Values from experiment

- W0.752Re0.248 (bcc, composition converted from weight percent, 773 K): linear thermal expansion coefficient (experimental) 4.48 10⁻⁶/K
- Ag2Se (orthorhombic, along c, 295 to 373 K): linear thermal expansion coefficient (experimental) 36.71 10⁻⁶/K
- Mg (293 K): linear thermal expansion coefficient (experimental) 25.1 10⁻⁶/K
- SiC (hexagonal): linear thermal expansion coefficient (experimental) 5.7 10⁻⁶/K
- Be (P63/mmc, α, hcp, along c, 293 K): linear thermal expansion coefficient (experimental) 9 10⁻⁶/K
- Pu (polycrystal, γ, high-purity sample, on heating, 493 to 553 K): linear thermal expansion coefficient (experimental) 35 10⁻⁶/K
- Al2O3 (R-3c, α, 100 K): linear thermal expansion coefficient (experimental) 0.81 10⁻⁶/K
- Ge (mean linear, 273 to 373 K): linear thermal expansion coefficient (experimental) 6 10⁻⁶/K